| composition | unit cell, experimental |
|---|---|
| EuDy2S4 (I-43d, Th3P4 type) | a = 8.44 Å |
| Ba(Fe0.5Mo0.5)O3 ((NH4)3FeF6 type ordered perovskite) | a = 8.08 Å |
| PbCO3 (cerussite) | a = 5.179 Å, b = 8.492 Å, c = 6.141 Å |
| Cu3VS4 (P-43m, cubic) | a = 5.398 Å |
| As2S3 (monoclinic) | a = 11.46 Å, b = 9.57 Å, c = 4.22 Å |
| Ba(PO3)2 (γ) | a = 9.692 Å, b = 6.894 Å, c = 7.512 Å |
| In2O3 (film, cubic, undoped) | a = 10.128 Å |
| LiB3O5 | a = 8.446 Å, b = 7.38 Å, c = 5.147 Å |